Experimental results

## ScH2 (face-centred cubic)
Measured results
unit cell: a = 4.783 Å

## Co(NH4)2(PO3)4
Measured results
unit cell: a = 11.22 Å, b = 12.8 Å, c = 7.72 Å